Reported measurements

Experiment gives LiBF4 (B 1s, for B) a core-level binding energy of 196.3 eV.
Experiments find that CuO (2p3/2 main peak, for Cu) has a core-level binding energy of 934.6 eV.
Experiments find that Ti (2p3/2, for Ti) has a core-level binding energy of 453.7 eV.
Experiments find that Tl (4p1/2, for Tl) has a core-level binding energy of 722 eV.
Experiments find that CuAl0.99Eu0.01O2 (delafossite, Cu 2p3/2, C 1s at 284.6 eV, electrospun fibres, for Cu) has a core-level binding energy of 933.4 eV.
Experiments find that Cd (4d5/2, for Cd) has a core-level binding energy of 10.7 eV.
Experiments find that KIO4 (3s, charging-corrected, relative to vacuum, for K) has a core-level binding energy of 37.6 eV.
Experiment gives CsBr (4d5/2, for Cs) a core-level binding energy of 75 eV.
Experiments find that CuO (Cu 2p3/2 main line, approximate, for Cu) has a core-level binding energy of 933 eV.
Experiments find that Al(OH)3 (film, 2p, minor component of passive film on Ti-6Al-4V, for Al) has a core-level binding energy of 75.1 eV.
Experiments find that SnS2 (film, 3d5/2, few-layer CVD flakes on SiO2/Si, for Sn) has a core-level binding energy of 487.2 eV.
Experiment gives TiO1.89N0.11 (film, N 1s, secondary peak, interstitial N, mixed anatase and rutile film, for N) a core-level binding energy of 401.2 eV.
Experiments find that KCN (1s, relative to Fermi level, for C) has a core-level binding energy of 285 eV.
Experiments find that Nd2O3 (3d3/2, for Nd) has a core-level binding energy of 1005 eV.
Experiments find that Sb (4p1/2, for Sb) has a core-level binding energy of 95.6 eV.
Experiment gives Co(OH)2 (film, for Co) a core-level binding energy of 780.5 eV.
Experiments find that Li2Si2O5 (amorphous, O 1s, bridging oxygen, pristine glass, for O) has a core-level binding energy of 531.4 eV.
Experiments find that FeSO4(H2O)7 (2p3/2, for Fe) has a core-level binding energy of 711 eV.
Experiment gives Tm (4p1/2, for Tm) a core-level binding energy of 382 eV.
Experiments find that Zr (3p1/2, for Zr) has a core-level binding energy of 343.5 eV.
Experiment gives ZnFe2O4 (2p3/2, for Zn) a core-level binding energy of 1021.5 eV.
Experiment gives MnMoO4 (powder, 2p1/2, fresh catalyst, for Mn) a core-level binding energy of 653.25 eV.
Experiment gives RbI (3s1/2, for I) a core-level binding energy of 1070.7 eV.
Experiments find that PtIn2 (4f7/2, treated at 400 °C in vacuum, for Pt) has a core-level binding energy of 71.4 eV.
Experiments find that Cu3BiS3 (wittichenite, 4f7/2, after surface cleaning, for Bi) has a core-level binding energy of 158.19 eV.
Experiments find that BiVO4 (film, 4f5/2, mixed monoclinic and tetragonal film, for Bi) has a core-level binding energy of 163.6 eV.
Experiments find that Pr (4d3/2, for Pr) has a core-level binding energy of 118 eV.
Experiment gives V (L2 (2p1/2), for V) a core-level binding energy of 520.5 eV.
Experiments find that YBa2Cu3O7 (film, Cu 2p3/2 main peak, for Cu, 298 K) has a core-level binding energy of 933.7 eV.
Experiment gives Pt (4d3/2, for Pt) a core-level binding energy of 331.6 eV.
Experiments find that Mn (2p3/2 (L3), for Mn) has a core-level binding energy of 639 eV.
Experiments find that NiO (O 1s, referenced to adventitious C 1s at 284.6 eV, for O) has a core-level binding energy of 530 eV.